{"formula": "Fe (film, evaporated on cleaved Si in ultrahigh vacuum)", "source": "lab-measured", "work function [eV]": 4.58}
{"formula": "ZrB2 (probably effective work function)", "source": "lab-measured", "work function [eV]": 3.7}
{"formula": "Ru", "source": "lab-measured", "work function [eV]": 4.71}
{"formula": "Ti", "source": "lab-measured", "work function [eV]": 4.33}
{"formula": "TiC (effective Richardson value)", "source": "lab-measured", "work function [eV]": 3.35}
{"formula": "C (graphite, highly oriented pyrolytic graphite, reference value for KPFM tip calibration)", "source": "lab-measured", "work function [eV]": 4.6}
{"formula": "Al ((111) face, fcc)", "source": "lab-measured", "work function [eV]": 4.26}
{"formula": "Re (thermionic, paired with emission constant A)", "source": "lab-measured", "work function [eV]": 4.74}
{"formula": "Pr2O3 (effective thermionic work function at T, 1850 K)", "source": "lab-measured", "work function [eV]": 3.1}
{"formula": "W (film, evaporated, disordered state)", "source": "lab-measured", "work function [eV]": 4.41}
{"formula": "Au (approximate, electrode metal)", "source": "lab-measured", "work function [eV]": 5.4}
{"formula": "Ni (fcc, typical value, no specific face)", "source": "lab-measured", "work function [eV]": 5.09}
{"formula": "TaB2 (298 K)", "source": "lab-measured", "work function [eV]": 4.09}
{"formula": "Al (approximate, surface-state dependent)", "source": "lab-measured", "work function [eV]": 4.2}
{"formula": "Au", "source": "lab-measured", "work function [eV]": 5.05}
{"formula": "Ta (polycrystal)", "source": "lab-measured", "work function [eV]": 4.16}